Values from experiment

compound & method & ordered moment [μB] \\
\hline
FeCo (Pm-3m, CuZn type, ordered state, for Co) & experiment & 1.9 \\
FeRh (Pm-3m, CsCl type, ferromagnetic phase, for Fe) & experiment & 3.2 \\
LaFeAsO (powder, for Fe) & experiment & 0.6 \\
Mn0.88Pd1.12 (P4/mmm, CuAuI type, for Mn, 298 K) & experiment & 4.4 \\
Nd2Fe11.96Si2.04B (P42/mnm, 4e site, for Fe, 8 K) & experiment & 1.8 \\
Cr2As (P4/nmm, Cu2Sb type, M(I) site, for Cr) & experiment & 0.4 \\
Pd3Fe (atomically ordered, for Fe) & experiment & 3 \\
LaMnO3 (perovskite, for Mn) & experiment & 3.9 \\
Y2Co7B3 (P6/mmm, Co 6i1 site, for Co) & experiment & 0.5 \\
TbNiSn (field-induced ferromagnetic phase, above 5.3 T along b, for Tb, along b, 1.5 K) & experiment & 9 \\
Fe0.657Mn0.094Al0.249 (disordered, disordered alloy, for Mn) & experiment & 0.7 \\
Fe5Si3 (P63/mcm, D8_8 (Mn5Si3 type), 6g site, for Fe, 0 K) & experiment & 1.6 \\